Measured properties

Po (simple cubic) by measurement -> unit cell a = 3.34 Å
LuVO4 (I41/amd, ZrSiO4 type) by measurement -> unit cell a = 7 Å, c = 6.21 Å
KClO3 (monoclinic) by measurement -> unit cell a = 4.655 Å, b = 5.591 Å, c = 7.101 Å
CuPbAsS3 (seligmannite) by measurement -> unit cell b = 8.737 Å
KFe(SO4)2(H2O)4 (goldichite) by measurement -> unit cell a = 10.45 Å, b = 10.53 Å, c = 9.15 Å
TiPd3 (hexagonal) by measurement -> unit cell a = 5.48 Å
Zn2TiO4 (Fd-3m, ceramic, cubic spinel, as sintered) by measurement -> unit cell a = 8.47 Å
RhB1.1 (P63/mmc, NiAs type, approximate composition) by measurement -> unit cell a = 3.309 Å, c = 4.224 Å
Cu3AsS4 (enargite) by measurement -> unit cell a = 6.46 Å, b = 7.43 Å, c = 6.18 Å
Cs(UO2)(HSeO3)(SeO3) (P21/c setting) by measurement -> unit cell a = 13.853 Å, b = 10.615 Å, c = 12.592 Å
RbIO3 (E2_1 (perovskite type), listed as cubic) by measurement -> unit cell a = 4.53 Å
CeNiBN (tetragonal) by measurement -> unit cell a = 3.585 Å, c = 7.514 Å
Rb2ReF6 (trigonal) by measurement -> unit cell a = 6.01 Å, c = 4.77 Å
BiFe2(SiO4)2(OH) (bismutoferrite) by measurement -> unit cell a = 5.21 Å, b = 9.02 Å, c = 7.74 Å
Ag75Au5Sb20 (powder, Cu3Ti type) by measurement -> unit cell a = 2.969 Å, b = 5.16 Å, c = 4.757 Å
CdS (P63mc, film, wurtzite, nanocrystalline film on silicon nanopillar array, B-doped, B:Cd 0.1 in solution) by measurement -> unit cell a = 4.132 Å, c = 6.747 Å
MgO (Fm-3m, powder, periclase, from nitrate calcined at 700 C, 90 nm crystallites) by measurement -> unit cell a = 4.211 Å
Y0.28Th0.72B6 (cubic) by measurement -> unit cell a = 4.106 Å
V2O5 (orthorhombic) by measurement -> unit cell a = 11.48 Å, b = 4.36 Å, c = 3.55 Å
La1.92Sr0.08CuO4 (I4/mmm) by measurement -> unit cell a = 3.797 Å, c = 13.186 Å
CoAl2O4 (Fd-3m, spinel) by measurement -> unit cell a = 8.107 Å
Y0.95Tb0.05TaO4 (powder, M' monoclinic) by measurement -> unit cell a = 5.302 Å, b = 5.455 Å, c = 5.115 Å
Zr (Im-3m, β, bcc, above 863 C) by measurement -> unit cell a = 3.609 Å
AuSb2 by measurement -> unit cell a = 6.656 Å